{"formula": "Y2O3 (ceramic, extrapolated to zero porosity, 298 K)", "source": "measured", "Young's modulus [GPa]": 180}
{"formula": "Fe (annealed, 373 K)", "source": "measured", "Young's modulus [GPa]": 214.54}
{"formula": "BN (ceramic, α, hot-pressed, perpendicular to pressing direction, 973 K)", "source": "measured", "Young's modulus [GPa]": 3.53}
{"formula": "Cu (polycrystal, hot-rolled plate, 99.9964% pure)", "source": "measured", "Young's modulus [GPa]": 126}
{"formula": "B2O3 (amorphous)", "source": "measured", "Young's modulus [GPa]": 17}
{"formula": "C (amorphous, film, diamond-like carbon, hydrogen-free, deposited at 1e-1 Pa)", "source": "measured", "Young's modulus [GPa]": 450}
{"formula": "Zn", "source": "measured", "Young's modulus [GPa]": 92.4}
{"formula": "SiO2 (amorphous, fused quartz)", "source": "measured", "Young's modulus [GPa]": 71.706}